Laboratory data

- PtSb2 (Pa-3, pyrite, donor, isolated, for Te): defect level below the conduction band (experimental) 2.3 meV
- Al0.7Ga0.3N (donor, group-III site, activation energy corrected for compensation, for Si): defect level below the conduction band (experimental) 55 meV
- Si (donor, for As): defect level below the conduction band (experimental) 53.76 meV
- GaN (film, donor, thermal activation energy, approximate, for Si): defect level below the conduction band (experimental) 27 meV